Measured properties

## NaClO4 (Cmcm, orthorhombic, 298 K)
Lab-measured results
formation enthalpy: -382.8 kJ/mol